When CrO3 (film, at 564 nm) is measured, the refractive index is 1.874.